The bandgap of SrZnGeS4 is 3.63 eV. Another example is Zn2SiO4, with a bandgap of about 5.4 eV.